LaMnO3 (orthorhombic, for Mn) was studied experimentally, and its ordered moment equals 3.87 μB.

Fe3Si (Fm-3m, DO3, D site, 8 nearest Fe neighbours, for Fe) was studied experimentally, and its ordered moment equals 2.23 μB.

YBa2Cu3O6.1 (tetragonal, average per Cu, well below Neel temperature, for Cu) was studied experimentally, and its ordered moment equals 0.55 μB.

As measured, PrBa2Cu3O7 (saturation moment in the ordered state, for Pr) is found to have an ordered moment of 0.79 μB.

NdCo4B (P6/mmm, 2c site, for Co, 2 K) was studied experimentally, and its ordered moment equals 1.6 μB.

As measured, LaVO3 (for V) is found to have an ordered moment of 1.2 μB.

CrPt (P4/mmm, CuAuI type, atomically ordered, for Cr, 300 K) was studied experimentally, and its ordered moment equals 2.24 μB.

As measured, La0.5Ca0.5MnO3 (Pnma, arrested ferromagnetic phase, cooled in 7 T, warmed in 3 T, for Mn, 100 K) is found to have an ordered moment of 3.83 μB.

HoCu2Si2 (for Ho) was studied experimentally, and its ordered moment equals 8.2 μB.

Y2Co14B (k1 site, for Co, 4.2 K) was studied experimentally, and its ordered moment equals 1.36 μB.

As measured, CeFeAsO (for Fe) is found to have an ordered moment of 0.8 μB.

As measured, CeRh1.2Ru0.8Si2 (for Ce, along c) is found to have an ordered moment of 0.65 μB.